Measured properties

composition & method & Debye temperature [K] \\
\hline
Ag (derived from measured sound speeds, elastic) & experiment & 207 \\